compound & method & density [g/cm³] \\
\hline
Ag0.926Cr0.926Sn1.074S4 (cubic, X-ray density from lattice parameter) & experiment & 4.72 \\
ReBr4 & experiment & 5.47 \\
Co (hex) & experiment & 8.9 \\
Na2S2O6(H2O)2 (orthorhombic) & experiment & 2.189 \\
As2S3 (orpiment, specific gravity, pure mineral) & experiment & 3.48 \\
Si3N4 (amorphous, film, CVD from SiCl4+NH3 at 1200 C) & experiment & 3.01 \\
PbO (massicot) & experiment & 9.4 \\
FeCr2O4 (chenmingite (CaFe2O4 type)) & experiment & 5.6 \\
KAlSi3O8 (P-1, microcline, given as specific gravity) & experiment & 2.55 \\
PbO (α) & experiment & 9.13 \\
LiAlSi4O10 (petalite, specific gravity) & experiment & 2.42 \\
SrSO4 (Pnma, celestite, calculated from X-ray cell) & experiment & 3.961 \\